composition, source, magnetic order
NdRu4As12, experimental, ferromagnetic
MnS (fcc Mn lattice), experimental, antiferromagnetic
"La4Ba2Cu2O10 (P4/mbm, 422 phase, tetragonal)", experimental, ferromagnetic
"FePt (Fm-3m, fcc, atomically disordered)", experimental, ferromagnetic